[experimental] SiO2: breakdown field = 6 MV/cm
[experimental] SiO2 (amorphous, fused silica, rms optical field, 30 ps laser pulses, bulk): breakdown field = 11.68 MV/cm
[experimental] CaCu3Ti4O12 (ceramic, undoped, limited by grain-boundary barriers, depends on grain size): breakdown field = 0.0013 MV/cm
[experimental] SiO (film, vacuum evaporated): breakdown field = 2 MV/cm
[experimental] SiC (P63mc, 4H, approximate value): breakdown field = 3 MV/cm
[experimental] RbBr (along [100], 300 K): breakdown field = 0.6 MV/cm
[experimental] AlN (film, pulsed laser deposited on Si, 298 K): breakdown field = 2.5 MV/cm
[experimental] Ta2O5 (film): breakdown field = 1.5 MV/cm
[experimental] SiO2 (amorphous, film, dc, thermally grown at 1200 C in dry O2): breakdown field = 9 MV/cm
[experimental] SiO2 (amorphous, fused quartz, approximate, 298 K): breakdown field = 10 MV/cm
[experimental] PbNb2O6 (film): breakdown field = 1.5 MV/cm
[experimental] SiO2 (amorphous, film, plasma oxide): breakdown field = 10 MV/cm